Measured properties

composition	formation enthalpy (experimental) [kJ/mol]
Ta4.5Si (298 K)	-136